Experimental results

When GaAs (F-43m, zincblende, direct, 77 K) is measured, the band gap is 1.5 eV.